Values from experiment

Task: give the experimental result for PbI2 (298 K).
Answer: formation enthalpy -41.77 kcal/mol

Q: What formation enthalpy has been measured for SeCl4 (from amorphous selenium)?
A: -46.16 kcal/mol.

Q: What formation enthalpy has been measured for AgCl?
A: -31 kcal/mol.

Q: What formation enthalpy has been measured for Al2SiO5 (disthene (kyanite), 298 K)?
A: -617.4 kcal/mol.

Task: give the experimental result for NbOCl3 (298 K).
Answer: formation enthalpy -210.5 kcal/mol

Task: give the experimental result for AgSCN.
Answer: formation enthalpy 21.9 kcal/mol

Task: give the experimental result for Ca3(PO4)2 (298 K).
Answer: formation enthalpy -989 kcal/mol

Task: give the experimental result for Mn7C3 (298 K).
Answer: formation enthalpy -19.8 kcal/mol

Task: give the experimental result for AgCl.
Answer: formation enthalpy -29.94 kcal/mol

Task: give the experimental result for Mg2Pb (298 K).
Answer: formation enthalpy -11.5 kcal/mol

Task: give the experimental result for PbF2 (α, 298 K).
Answer: formation enthalpy -161.8 kcal/mol

Task: give the experimental result for MnCl2 (298 K).
Answer: formation enthalpy -112 kcal/mol

Task: give the experimental result for LiAlSi2O6 (α-spodumene, 298 K).
Answer: formation enthalpy -729.2 kcal/mol

Task: give the experimental result for NpBr3 (298 K).
Answer: formation enthalpy -174 kcal/mol

Task: give the experimental result for Fe3C (298 K).
Answer: formation enthalpy 5.8 kcal/mol

Q: What formation enthalpy has been measured for Na2SiO3?
A: -371.2 kcal/mol.

Q: What formation enthalpy has been measured for PbBr2?
A: -64.45 kcal/mol.

Q: What formation enthalpy has been measured for As2O5?
A: -220.2 kcal/mol.

Q: What formation enthalpy has been measured for BaCO3 (298 K)?
A: -291.8 kcal/mol.

Q: What formation enthalpy has been measured for NaH (298 K)?
A: -13.6 kcal/mol.

Task: give the experimental result for Be3N2 (β, 298 K).
Answer: formation enthalpy -136.5 kcal/mol

Q: What formation enthalpy has been measured for Fe2O3 (298 K)?
A: -195 kcal/mol.

Q: What formation enthalpy has been measured for CaSO4 (β-soluble form, 298 K)?
A: -339.58 kcal/mol.

Q: What formation enthalpy has been measured for BaPb (298 K)?
A: -36 kcal/mol.